Se (grey Se, for Se-Se) was studied experimentally, and its bond length equals 2.37 Å.